When Na2SO4 (printed as specific gravity) is measured, the density is 2.664 g/cm³.

Researchers measured Co and found that its density is 8.957 g/cm³.

When W2C (hexagonal, theoretical (fully dense), approximate) is measured, the density is 17.3 g/cm³.

Researchers measured PuH2 (298 K) and found that its density is 10.4 g/cm³.

When Pu2S3 (cubic, theoretical density) is measured, the density is 8.41 g/cm³.

When Se (P3121, hexagonal, X-ray density, 299 K) is measured, the density is 4.8088 g/cm³.

Researchers measured PbN2S2(NH3) (monoclinic, calculated from X-ray cell) and found that its density is 3.78 g/cm³.

When UO2 (face-centred cubic, theoretical density from lattice constant) is measured, the density is 10.96 g/cm³.

Researchers measured Au (specific gravity, pure) and found that its density is 19.3 g/cm³.

When AgGaGe2Se6 (orthorhombic) is measured, the density is 4.9592 g/cm³.

When Cu5FeS4 (bornite, specific gravity of natural mineral) is measured, the density is 5.1 g/cm³.

Researchers measured BN (hexagonal, theoretical density) and found that its density is 2.27 g/cm³.

When BaTi6Cr2O16(H2O) (I41/a, redledgeite, calculated from X-ray cell) is measured, the density is 4.413 g/cm³.

When Ce (Fm-3m, fcc, 298 K) is measured, the density is 6.771 g/cm³.

Researchers measured Mg2SiO4 (forsterite) and found that its density is 3.27 g/cm³.

When Al2O3 (Czochralski, 99.9% pure) is measured, the density is 3.99 g/cm³.

Researchers measured KBF4 (printed as relative density) and found that its density is 2.5 g/cm³.

When MgSO4(H2O)6 (C2/c, hexahydrite) is measured, the density is 1.757 g/cm³.

Researchers measured Mg(NH4)2(SO4)2(H2O)6 and found that its density is 1.72 g/cm³.

Researchers measured Gd(NO3)3(H2O)6 (triclinic, 298 K) and found that its density is 2.33 g/cm³.

Researchers measured Rb8Hg4(Se2)2(PSe4)4 (tetragonal, calculated from X-ray cell) and found that its density is 4.699 g/cm³.

Researchers measured SmF3 (P-3c1, LaF3 type) and found that its density is 6.93 g/cm³.

Researchers measured SrAl3(PO4)2(OH)5(H2O) (R-3m, goyazite) and found that its density is 3.26 g/cm³.

When K2CrO4 (tarapacaite, α, orthorhombic) is measured, the density is 2.74 g/cm³.